Measured properties

compound	Néel temperature (measured) [K]
Fe0.9023Co0.0977Cl2	21
MnTe0.8Se0.2 (P63/mmc, NiAs type)	302
YbFeO3 (perovskite, Fe sublattice ordering, slightly canted)	630
NaCr2O4 (Pnma, polycrystal, CaFe2O4 type)	125
TbCo4B4	3.7
YBa2Cu2.8Co0.2O6.65 (powder, Cu2 plane-site ordering, approximate)	334
GdPtBi (half-Heusler)	9
Tl2NiF4	101
CrAs (Pnma, polycrystal, MnP type, first-order transition to incommensurate double-helical order)	270
BaCo2(AsO4)2 (approximate, incommensurate or helical order)	5.4
CeNi8CoGe4 (I4/mcm, polycrystal, LaFe9Si4 type, approximate)	1
FeCl2 (ferromagnetic intralayer exchange)	24
TbNi2B2C	15
NiO	492
EuFe2As2 (I4/mmm, ThCr2Si2 type, FeAs-layer magnetic/structural transition, RRR = 15)	194
NiCO3	25
TbMnO3 (Pnma, orthorhombic perovskite, Mn moments, incommensurate sine-wave order, approximate, for Mn)	40
Sr2Fe1.5Cr0.5O5 (Pm-3m, cubic, disordered oxygen vacancies)	565
CaIrO3 (Cmcm, post-perovskite, approximate; canted, weak ferromagnetic moment)	115
BaMnO3 (15R, approximate)	230
Nd (P63/mmc, α-dcph, incommensurate order; second transition below)	20
Sr2MnSbO6 (approximate)	10
EuFe1.9Co0.1As2 (I4/mmm, polycrystal, BaAl4 type, spin-density-wave order of Fe2As2 layers)	103
Pd2MnIn (Fm-3m, cubic)	142
Cr0.9952Ni0.0048	238
CsNiCl3 (lower of two magnetic transitions)	4.4
Mn2N0.98 (Pbcn, ζ, α-PbO2 type)	310
ScFe6Ge6	473
Dy2O2Bi (I4/mmm, polycrystal, ThCr2Si2 type, lower of two transitions, TN1, Dy2O2 layer ordering)	11
Sr2FeWO6	40
CePtSi2	1.8
K0.8Fe1.6Se2 (I4/m, vacancy-ordered I4/m, approximate)	560